Measured properties

Task: give the experimental result for Pb(In0.5Nb0.5)0.24(Mg0.3333Nb0.6667)0.49Ti0.27O3 (perovskite, 3m, single-domain, [111]-poled, 298 K).
Answer: piezoelectric coefficient d24 2020 pC/N

Q: What piezoelectric coefficient d24 has been measured for Pb(Mg0.24Nb0.48Ti0.28)O3 (perovskite, 3m, [111]-poled, single-domain, 298 K)?
A: 2380 pC/N.